Reported measurements

Researchers measured Nb0.64Ta0.36 (Im-3m, A2) and found that its superconducting temperature is 6.8 K.